Reported measurements

SiO (greatest minus least index, x-ray amorphous) | measured | birefringence 0.09